Reported measurements

Researchers measured CsBr (Pm-3m, CsCl type, at 970 kHz) and found that its static permittivity is 6.5.
When Rb2Mn2(SO4)3 (P213, langbeinite, at 10 kHz) is measured, the static permittivity is 8.1.
When BeO (ceramic, at 10 GHz, 99.5% BeO, density 2.87 g/cm3) is measured, the static permittivity is 6.6.
When Ba4Sm1.4933Nd7.84Ti18O54 (ceramic, microwave frequency) is measured, the static permittivity is 81.7.
Researchers measured SrZrO3 (ceramic, at 1 MHz, 293 K) and found that its static permittivity is 38.
When Ca0.1Li0.25Nd0.3833Dy0.1333TiO3 (ceramic, microwave frequency) is measured, the static permittivity is 70.6.
Researchers measured Ba0.6Sr0.4TiO3 (ceramic, at 1 MHz, sol-gel powder pellet sintered at 1200 C for 0.5 h, 298 K) and found that its static permittivity is 1175.
When PbCl2 (0.5 to 3 MHz, 273 K) is measured, the static permittivity is 33.5.
When SiO2 (amorphous, film, electron-beam deposited from SiH4 at 350 C substrate, composition not analysed) is measured, the static permittivity is 3.61.
Researchers measured Ba3MgTa2O9 (ceramic, complex perovskite, microwave frequency, undoped, sintered 1640 C for 20 h) and found that its static permittivity is 24.
When Sr0.75Ba0.25Nb2O6 (P4bm, tetragonal tungsten bronze, along c) is measured, the static permittivity is 3000.
Researchers measured SrZrO3 (ceramic, at 7 GHz) and found that its static permittivity is 30.
Researchers measured Li2TiO3 (ceramic, β, monoclinic, microwave frequency, sintered at 1250 C, not fully dense (3.183 g/cm3)) and found that its static permittivity is 22.2.
When Al2O3 (R-3c, α (sapphire), at 1 MHz, along c, 298 K) is measured, the static permittivity is 11.54.
When Cu2O (at 100 Hz to 100 kHz) is measured, the static permittivity is 7.5.
Researchers measured SiO2 (quartz, in the basal plane) and found that its static permittivity is 4.73.